formula & method & Young's modulus [GPa] \\
\hline
ZnS (ceramic, polycrystal average computed from measured single-crystal data, 293 K) & experiment & 87 \\
Pd (Fm-3m, fcc, annealed) & experiment & 121.13 \\
Si3N4 (P63/m, β, 298 K) & experiment & 306 \\
Si3N4 (discontinuous fibre, tensile, along fibre axis) & experiment & 276 \\
BAs (cubic) & experiment & 388 \\
Cu (polycrystal, random grain orientation) & experiment & 110 \\
Ni (polycrystal, commercial purity 99.55% Ni, annealed) & experiment & 214 \\
HfC0.967 (polycrystal, hot-pressed, adjusted to zero porosity, 298 K) & experiment & 462 \\
Al2O3 (R-3c, α, isotropic average) & experiment & 403 \\
Tm (hexagonal) & experiment & 74 \\
Al2O3 (ceramic, 96% purity) & experiment & 370 \\
In (298 K) & experiment & 10.7 \\
Pt0.798Ir0.202 (1473 K) & experiment & 171.1 \\
Cr (isotropic aggregate, 293 K) & experiment & 279 \\
LaPO4 (monazite) & experiment & 140 \\
Al2O3 (ceramic, commercial F99 alumina) & experiment & 400 \\